Experimental results

| composition | resistivity [μΩ cm], measured |
|---|---|
| Fe0.717Al0.283 (16 wt% Al) | 150 |
| Ir (291 K) | 5.29 |